[measured] Fe0.95O (wustite, adiabatic, from data below 4.7 GPa): pressure derivative of the bulk modulus = 6.1
[measured] Fe3C (nonmagnetic high-pressure state, extrapolated to zero pressure, KBr pressure scale, 300 K): pressure derivative of the bulk modulus = 3.4
[measured] WSe2: pressure derivative of the bulk modulus = 4.1
[measured] AlSb (F-43m, zincblende): pressure derivative of the bulk modulus = 4.55
[measured] RbCl (222 K): pressure derivative of the bulk modulus = 5.427
[measured] UAsSe: pressure derivative of the bulk modulus = 3.8
[measured] SrO (isothermal, 298 K): pressure derivative of the bulk modulus = 5.23
[measured] H2O (ice VIII, extrapolated to zero pressure, same equation of state taken for ice VII and VIII, 265 K): pressure derivative of the bulk modulus = 4.66
[measured] Xe (solid): pressure derivative of the bulk modulus = 7.9
[measured] CaO (adiabatic): pressure derivative of the bulk modulus = 4.83
[measured] MgAl2O4 (Fd-3m, spinel, adiabatic K_S, isothermal pressure derivative, 298 K): pressure derivative of the bulk modulus = 4.18
[measured] TiO2: pressure derivative of the bulk modulus = 6.2
[measured] LiBr (Fm-3m, NaCl structure): pressure derivative of the bulk modulus = 5.68
[measured] MgH2 (P42/mnm, rutile type): pressure derivative of the bulk modulus = 3.35
[measured] C6N9H3(HCl) (P63/m, graphitic ILB0, third-order Birch-Murnaghan fit up to 21 GPa): pressure derivative of the bulk modulus = 4.8
[measured] Nb (isothermal, 298 K): pressure derivative of the bulk modulus = 4.1
[measured] RbCl (Fm-3m, rock salt, adiabatic, 298 K): pressure derivative of the bulk modulus = 4.55
[measured] TeO2 (tetragonal): pressure derivative of the bulk modulus = 5.8
[measured] KCl (adiabatic modulus, isothermal pressure derivative, 300 K): pressure derivative of the bulk modulus = 5.35
[measured] ZnSe: pressure derivative of the bulk modulus = 4.4
[measured] AgNO3: pressure derivative of the bulk modulus = 6.2
[measured] RbI (Fm-3m, NaCl structure, adiabatic, dB_S/dP, 298 K): pressure derivative of the bulk modulus = 5.44
[measured] Mg3Al2Si3O12 (pyrope, synthetic sample, 300 K): pressure derivative of the bulk modulus = 4.4
[measured] Ge (4-coordinated): pressure derivative of the bulk modulus = 4.4